Measured properties

K (Im-3m, Na type (bcc), 298 K) by measurement -> standard entropy 64 J/(mol K)